Measured properties

[lab-measured] Fe2O3 (Fe 2p3/2, in corrosion product on steel, for Fe): core-level binding energy = 710.6 eV
[lab-measured] Ga (3s1/2, for Ga): core-level binding energy = 158 eV